Measured properties

compound & method & activation energy of diffusion [eV] \\
\hline
W (for Mo, 1909 to 2658 K) & experiment & 5.88 \\